Experimental results

Experiment gives W0.5N (R-3m, film, δ_R^V, X-ray density from approximate composition) a density of 9 g/cm³.

Experiment gives Co3O4 (cubic, given as specific gravity) a density of 6.07 g/cm³.